Values from experiment

Researchers measured V2O3 (for V) and found that its ordered moment is 1.2 μB.
When YBa2Cu3O6.1 (tetragonal, average per Cu, well below Neel temperature, for Cu) is measured, the ordered moment is 0.55 μB.